HfBr4 (cubic) was studied experimentally, and its melting point equals 425 °C.
As measured, CdIn2Se4 (incongruent) is found to have a melting point of 912 °C.
NaBO3(H2O)4 (incongruent, dissolves in its own water of hydration) was studied experimentally, and its melting point equals 63 °C.
As measured, Al2O3 (α) is found to have a melting point of 2050 °C.
As (gray arsenic (α), under 3.6 MPa pressure; sublimes at ambient pressure) was studied experimentally, and its melting point equals 817 °C.
PbSe (Fm-3m, NaCl type) was studied experimentally, and its melting point equals 1060 °C.
As measured, Mg (about 99.8% purity) is found to have a melting point of 650 °C.
LiNH2 (approximate value) was studied experimentally, and its melting point equals 370 °C.